The conduction band of indium(III) borate (InBO3) lies about 5.3 eV above its valence band.

For Bi3In5, the bandgap is zero.

Going from Cd(InTe2)2 to CdIn2Se2S2, the bandgap rises from 1.15 eV to 1.95 eV.

AgInS2 (chalcopyrite) is a semiconductor whose bandgap is 1.9 eV.

Nd4InSbS9 is a semiconductor whose bandgap is 2.12 eV.

Indium sesquitelluride ($E_g$ = 1.0 eV) is a semiconductor.

The bandgap of indium fluoride is 8.2 eV.

InPd is a metal ($E_g$ = 0 eV).

The conduction band of HgGaInS4 lies 2.41 eV above its valence band.